Reported measurements

In the laboratory, Ce3Fe25.0Cr4.0 (C2/m, powder) shows a Curie temperature of 317 K.